Experimental results

Q: What electron mass has been measured for InP (F-43m, zinc blende)?
A: 0.073 m_e.

Task: give the experimental result for InAs (Γ valley).
Answer: electron mass 0.023 m_e

Q: What electron mass has been measured for ZnSb (300 K)?
A: 0.15 m_e.

Q: What electron mass has been measured for InAs (F-43m, sphalerite, 150 K)?
A: 0.0231 m_e.